Reported measurements

When Cu0.55Ni0.45 (constantan, 57 wt% Cu, 43 wt% Ni) is measured, the resistivity is 49 μΩ cm.